Measured properties

- Fe3O4 (Fd-3m, at 650 nm, magnetite): reflectance (experimental) 20.7 %
- Cd (P63/mmc, at 410 nm, close-packed hexagonal): reflectance (experimental) 78 %
- NiSb (P63/mmc, at 400 nm, breithauptite, R2 of anisotropic section): reflectance (experimental) 51.4 %
- Ag5SbS4 (Cmc21, at 640 nm, stephanite, R2, higher polarised reflectance): reflectance (experimental) 27.8 %
- PtSn (P63/mmc, at 700 nm, niggliite, R1, lower of two polarisations, natural mineral): reflectance (experimental) 36.3 %
- As (at 1000 nm, native arsenic, mean over natural sample, unpolarised light): reflectance (experimental) 47.4 %
- Ni (at 1060 nm): reflectance (experimental) 67 %
- TiO2 (I41/amd, anatase, rounded value): reflectance (experimental) 20 %
- GaAs (at 1000 nm, wavelength approximate): reflectance (experimental) 30.8 %
- KI (at 63000 nm, residual-ray band): reflectance (experimental) 2.3 %
- CuSe (klockmannite, orange light, polished section, along c): reflectance (experimental) 25 %
- Au (film, at 10000 nm, freshly evaporated mirror coating): reflectance (experimental) 99.4 %
- Ir (at 500 nm): reflectance (experimental) 66 %
- Fe3O4 (at 370 nm, magnetite, mean of many measurements on natural ore, in air, unpolarised): reflectance (experimental) 20.6 %
- NiS (at 600 nm, millerite, minimum): reflectance (experimental) 56 %
- Bi7Te3 (R-3m, at 700 nm, hedleyite, R1 of anisotropic polished section, natural mineral): reflectance (experimental) 68.8 %
- SnS (Pnma, at 700 nm, herzenbergite, R1, lower of two polarisations): reflectance (experimental) 39.3 %
- Ag (at 1500 nm): reflectance (experimental) 97.6 %
- Cu5FeS4 (at 546 nm, bornite): reflectance (experimental) 20.1 %
- MnO(OH) (P21/c, at 589 nm, manganite, γ, minimum over polarisation): reflectance (experimental) 16.4 %
- Si (at 50000 nm, polished surface, 298 K): reflectance (experimental) 33 %
- Cu2Pd3Se4 (P21/c, at 546 nm, jagueite, R1, in air): reflectance (experimental) 44.1 %
- Cu (at 9000 nm): reflectance (experimental) 98.4 %
- HgSb4S8 (C2/c, at 400 nm, livingstonite, R1, minimum for polarised light): reflectance (experimental) 33.2 %
- Ni (film, at 397 nm): reflectance (experimental) 50.8 %
- Al (film, at 1200 nm, evaporated on glass, 293 K): reflectance (experimental) 90 %
- Pb2Bi2S5 (Pnma, at 640 nm, cosalite, R2, higher polarised reflectance): reflectance (experimental) 43.3 %
- Si (amorphous, film, at 250 nm, glow discharge, deposited at 400 C): reflectance (experimental) 65 %
- Cu3Se2 (at 589 nm, umangite, in the basal plane): reflectance (experimental) 12.1 %
- Be (at 413.3 nm, 298 K): reflectance (experimental) 53.7 %
- AgPb4Sb4S10 (at 700 nm, zoubekite, R2, anisotropic section): reflectance (experimental) 38.1 %
- Pt (film, at 700 nm, freshly evaporated mirror coating, 293 K): reflectance (experimental) 73 %